formula & method & Young's modulus [GPa] \\
\hline
Mo (Im-3m, bcc, 293 K) & experiment & 319 \\